Reported measurements

According to lab measurements, Y2O3 (body-centred cubic) has a density of 5.03 g/cm³.